[experimental] NaCl (for Na, 858 to 968 K): activation energy of diffusion = 1.8 eV
[experimental] Fe (Im-3m, α, for C, 223 to 473 K): activation energy of diffusion = 0.83 eV
[experimental] Cu0.798Sn0.202 (β, for Sn, 813 to 1008 K): activation energy of diffusion = 1.1 eV
[experimental] Ag (for Ag): activation energy of diffusion = 1.9 eV
[experimental] Si (for B): activation energy of diffusion = 3.9 eV
[experimental] Ti (Im-3m, β, below about 1200 C, for V): activation energy of diffusion = 1.5 eV
[experimental] Ge (for Bi): activation energy of diffusion = 2.6 eV
[experimental] CdTe (for Cu, 370 to 573 K): activation energy of diffusion = 0.67 eV
[experimental] Pd (Fm-3m, fcc, lattice self-diffusion, for Pd): activation energy of diffusion = 2.8 eV
[experimental] Pb0.802In0.198 (for In): activation energy of diffusion = 0.78 eV
[experimental] GaAs (Zn-doped, for S, 1173 to 1373 K): activation energy of diffusion = 1.9 eV
[experimental] Si (boron below 1e19 cm-3, for B): activation energy of diffusion = 3.6 eV
[experimental] Si (above 1000 C, for Ge): activation energy of diffusion = 5 eV
[experimental] GaAs (for Mg, 700 to 1250 K): activation energy of diffusion = 2.7 eV
[experimental] Cu (impurity diffusion, for Zn): activation energy of diffusion = 2 eV
[experimental] Cu (for Cu, 958 to 1335 K): activation energy of diffusion = 2 eV
[experimental] Si (mean of several published measurements, for Sn): activation energy of diffusion = 4.2 eV
[experimental] Si (for O): activation energy of diffusion = 2.6 eV
[experimental] CaO (for O): activation energy of diffusion = 3.5 eV
[experimental] Si (amorphous, purely thermal diffusion, no ion irradiation, for Cu): activation energy of diffusion = 1.2 eV
[experimental] KCl (for Cu, 623 to 923 K): activation energy of diffusion = 1.2 eV
[experimental] Fe2O3 (R-3c, α, hematite, corundum, fixed oxygen pressure, for Fe, 1023 to 1573 K): activation energy of diffusion = 4.9 eV
[experimental] GaAs (for Li, 523 to 773 K): activation energy of diffusion = 1 eV
[experimental] SiO2 (amorphous, silica glass, for Ne, 723 to 1253 K): activation energy of diffusion = 0.49 eV